Laboratory data

Researchers measured Nb (polycrystal, average over exposed faces, mean of several experiments) and found that its work function is 4.04 eV.

Researchers measured LaB6 ((210) face, clean, 298 K) and found that its work function is 2.2 eV.

When Pt (face-centered cubic) is measured, the work function is 5.27 eV.

When UB12 (298 K) is measured, the work function is 2.96 eV.

Researchers measured Co and found that its work function is 4.95 eV.

When LaB6 (film, Richardson plot value, vapor-deposited coating on Ta, 1250 to 1430 K) is measured, the work function is 2.61 eV.

Researchers measured Au (Fm-3m, (001) face, fcc) and found that its work function is 5.47 eV.

When Ag0.14Pd0.86 (film, equilibrated at 300 C, surface probably Ag-enriched) is measured, the work function is 4.5 eV.

When Fe is measured, the work function is 4.77 eV.

Researchers measured LaB6 ((210) face, clean, bulk B/La = 6.09, 298 K) and found that its work function is 2.55 eV.

Researchers measured Mn (film, polycrystalline) and found that its work function is 4.1 eV.